{"formula": "Ag2BaGeS4 (tetragonal, calculated from X-ray cell)", "source": "measured", "density [g/cm³]": 4.898}
{"formula": "BaS", "source": "measured", "density [g/cm³]": 4.35}
{"formula": "Y3Al5O12 (garnet, Nd-doped, about 1%)", "source": "measured", "density [g/cm³]": 4.56}
{"formula": "LiBr", "source": "measured", "density [g/cm³]": 3.48}
{"formula": "MgSiO3 (clino-enstatite, 298 K)", "source": "measured", "density [g/cm³]": 3.19}
{"formula": "AlF3 (293 K)", "source": "measured", "density [g/cm³]": 3.197}
{"formula": "PbTeCl2 (kolarite, calculated from X-ray cell)", "source": "measured", "density [g/cm³]": 8.99}
{"formula": "CaSO4(H2O)2 (gypsum, printed as specific gravity)", "source": "measured", "density [g/cm³]": 2.32}
{"formula": "V2GeC (211 MAX phase, theoretical density from lattice parameters)", "source": "measured", "density [g/cm³]": 6.49}
{"formula": "IrGe1.5S1.5 (skutterudite-type, ordered anions, 298 K)", "source": "measured", "density [g/cm³]": 8.12}
{"formula": "S (P2/c, rosickyite (γ), calculated from cell)", "source": "measured", "density [g/cm³]": 2.02}
{"formula": "MnTiF6(H2O)6 (R-3m)", "source": "measured", "density [g/cm³]": 2.07}
{"formula": "Mn2SiO4 (olivine, 298 K)", "source": "measured", "density [g/cm³]": 4.129}
{"formula": "CsWCl6 (C2/c)", "source": "measured", "density [g/cm³]": 3.82}
{"formula": "KZr2(PO4)3 (R-3c, kosnarite, measured specific gravity)", "source": "measured", "density [g/cm³]": 3.194}
{"formula": "Ta2O5 (β, orthorhombic)", "source": "measured", "density [g/cm³]": 8.3}